Experimental results

- Zn (preliminary, for Zn, in the basal plane, 573 to 693 K): activation energy of diffusion (experimental) 25.4 kcal/mol
- Ag0.72Cd0.28 (for Ag, 778 to 1013 K): activation energy of diffusion (experimental) 37.25 kcal/mol
- Ni0.951Ti0.049 (for Fe, 1223 to 1523 K): activation energy of diffusion (experimental) 62.8 kcal/mol
- GeO2 (amorphous, vitreous, for Ne): activation energy of diffusion (experimental) 8.9 kcal/mol